Laboratory data

Measurements on TlS (I4/mcm, tetragonal, density-of-states) yield a hole mass of 0.11 m_e.
By experiment, one obtains for PbS (Fm-3m, cubic, transverse) a hole mass of 0.075 m_e.